Values from experiment

BaTi0.96Sn0.04O3 (ceramic, orthorhombic, 298 K) | experimental | static permittivity 1900